Reported measurements

[experimental] Er3Ge1.25S7 (hexagonal): unit cell = a = 9.615 Å, c = 5.86 Å
[experimental] Cu2S (high-chalcocite (II), hexagonal, 425 K): unit cell = a = 3.961 Å, c = 6.722 Å
[experimental] PtSn2 (Fm-3m, fluorite, 298 K): unit cell = a = 6.42 Å
[experimental] Ca4Bi4.3(SiO4)(HSiO4)5O0.95 (P63/m, powder, apatite): unit cell = a = 9.609 Å, c = 7.052 Å
[experimental] Bi1.5Gd0.5O3 (Fm-3m, cubic, 123 K): unit cell = a = 5.512 Å
[experimental] GeO2 (quartz type): unit cell = a = 4.972 Å, c = 5.648 Å
[experimental] YRh3B2 (ErIr3B2 type): unit cell = a = 5.377 Å, b = 9.325 Å, c = 3.102 Å
[experimental] Fe3O4 (magnetite): unit cell = a = 8.396 Å
[experimental] KIO3 (perovskite, distorted perovskite, multiple cell): unit cell = a = 8.92 Å, b = 8.92 Å, c = 8.92 Å
[experimental] W5Ge3 (I4/mcm, D8l Cr5B3-type, high-pressure synthesised phase): unit cell = a = 6.25 Å, c = 11.72 Å
[experimental] Ca5(PO4)3OH (apatite): unit cell = a = 9.417 Å, c = 6.881 Å
[experimental] MnAs (P63/mmc, NiAs type, 298 K): unit cell = c = 5.72 Å